V3O5 possesses a band gap of around 0.62 eV.

Lu2O3 exhibits a band gap of about 5.5 eV.